{"formula": "CrB2 (P6/mmm, AlB2 type)", "source": "measured", "unit cell": "c = 3.07 Å"}
{"formula": "YCo5 (hexagonal RT5 structure)", "source": "measured", "unit cell": "c = 3.97 Å"}
{"formula": "Pb2P2S6 (monoclinic)", "source": "measured", "unit cell": "a = 6.6 Å"}
{"formula": "RbCdCl3 (orthorhombic, KCdCl3 type)", "source": "measured", "unit cell": "a = 14.93 Å, b = 9.01 Å, c = 4.01 Å"}
{"formula": "HoRhO3 (orthorhombic)", "source": "measured", "unit cell": "a = 5.23 Å, b = 5.73 Å, c = 7.58 Å"}
{"formula": "Al3Li (Pm-3m, δ' (L12))", "source": "measured", "unit cell": "a = 4.01 Å"}
{"formula": "Cr2Se3 (hexagonal)", "source": "measured", "unit cell": "a = 6.28 Å, c = 11.64 Å"}
{"formula": "Y0.45Lu0.45Ca0.1Ba2Cu3O6.8 (powder, 293 K)", "source": "measured", "unit cell": "a = 3.83 Å, b = 3.88 Å, c = 11.67 Å"}
{"formula": "UBe12.89Cu0.11 (as cast)", "source": "measured", "unit cell": "a = 10.26 Å"}
{"formula": "NaHg2 (modified AlB2 type)", "source": "measured", "unit cell": "a = 5.03 Å, c = 3.23 Å"}
{"formula": "Cs2S2O6 (K1_2)", "source": "measured", "unit cell": "a = 6.34 Å, c = 11.56 Å"}
{"formula": "B (β-tetragonal (T-192))", "source": "measured", "unit cell": "a = 10.12 Å, c = 14.14 Å"}
{"formula": "Ni63.5P0.2Sn36.3 (P63/mmc, InNi2 type, Ni3Sn2 HT, composition from EDX/WDS, annealed at 700 °C, in multiphase sample)", "source": "measured", "unit cell": "a = 4.13 Å, c = 5.21 Å"}
{"formula": "DyRu3B2 (P6/mmm, hexagonal CeCo3B2 type)", "source": "measured", "unit cell": "a = 5.47 Å"}
{"formula": "SrLaAlO4 (tetragonal)", "source": "measured", "unit cell": "a = 3.76 Å, c = 12.63 Å"}
{"formula": "NdB6 (Pm-3m, CaB6 type (D2_1))", "source": "measured", "unit cell": "a = 4.12 Å"}
{"formula": "Ag2BaGeS4 (tetragonal)", "source": "measured", "unit cell": "c = 8.02 Å"}
{"formula": "Co0.2Mg0.8Al2O4 (Fd-3m, spinel)", "source": "measured", "unit cell": "a = 8.09 Å"}
{"formula": "Sr0.5Ba0.5Nb2O6 (film, tetragonal tungsten bronze, c-axis oriented film on MgO)", "source": "measured", "unit cell": "c = 3.94 Å"}
{"formula": "Pr2O2S (P-3m1, La2O3 type)", "source": "measured", "unit cell": "a = 3.97 Å, c = 6.83 Å"}
{"formula": "Tl2Ba2CaCu2O8", "source": "measured", "unit cell": "a = 3.85 Å"}
{"formula": "CdTe (F-43m, zincblende, 300 K)", "source": "measured", "unit cell": "a = 6.48 Å"}
{"formula": "NdYbS3", "source": "measured", "unit cell": "a = 12.55 Å, b = 9.44 Å, c = 3.85 Å"}
{"formula": "NaZnF3 (powder, tetragonal perovskite type)", "source": "measured", "unit cell": "a = 7.76 Å"}
{"formula": "Nb2.8Ge (Pm-3n, film, A-15)", "source": "measured", "unit cell": "a = 5.14 Å"}
{"formula": "Rb3Cr2Br9 (P63/mmc)", "source": "measured", "unit cell": "a = 7.33 Å, c = 18.55 Å"}
{"formula": "PrNiO3 (R-3c, powder, rhombohedral perovskite, 873 K)", "source": "measured", "unit cell": "a = 5.46 Å, c = 13.13 Å"}
{"formula": "Sn3SeI4 (tetragonal)", "source": "measured", "unit cell": "a = 8.46 Å, c = 15.87 Å"}
{"formula": "Se (α-monoclinic)", "source": "measured", "unit cell": "a = 9.05 Å, c = 11.61 Å"}
{"formula": "NH4Cd(NO2)3 (perovskite, cubic or pseudocubic cell)", "source": "measured", "unit cell": "a = 5.36 Å"}
{"formula": "VC0.8 (film)", "source": "measured", "unit cell": "a = 4.15 Å"}
{"formula": "CoSn (P6/mmm, B35 (PtTl type))", "source": "measured", "unit cell": "a = 5.28 Å, c = 4.26 Å"}